CaCoSiO4 (Pnma, olivine) by measurement -> magnetic order antiferromagnetic
Ni2MnGe by measurement -> magnetic order ferromagnetic